Experimental results

| formula | elastic constant C12 [GPa], experimental |
|---|---|
| Al (Fm-3m, fcc) | 60.8 |
| V (cubic, 150 K) | 119.08 |
| Ge (Fd-3m, diamond) | 48.29 |
| Tb (hexagonal, 298 K) | 25 |
| Mg2SiO4 (Fd-3m, ringwoodite (γ)) | 114 |
| CaMg(CO3)2 (dolomite, 298 K) | 71 |
| CaO (Fm-3m, NaCl type, adiabatic, 298 K) | 59 |
| Al72Pd19.5Mn8.5 (icosahedral quasicrystal) | 73 |
| LiGaO2 (orthorhombic) | 14 |
| Ni | 155 |
| Cs (Im-3m, bcc, C' extrapolated to 4.2 K from 63-78 K data, 4.2 K) | 2.16 |
| KMnF3 (perovskite, 298 K) | 40.5 |
| Mg1.826Fe0.162SiO4 (olivine) | 71.5 |
| CsBr (isothermal, converted from adiabatic, 300 K) | 7.19 |
| KCl (Fm-3m, NaCl structure) | 6.54 |
| SmS (Fm-3m, cubic) | 12 |
| Sr8Ga16Ge30 (clathrate, 298 K) | 41 |
| AlN | 140 |
| AgCl (80 K) | 38.94 |
| ZnSe (cubic, 298 K) | 50.2 |
| RbI (Fm-3m, NaCl structure, adiabatic, 4.2 K) | 3.6 |
| (ZrO2)0.845(Y2O3)0.155 (cubic) | 108.6 |
| GaAs | 53.2 |
| Ir (298 K) | 255.82 |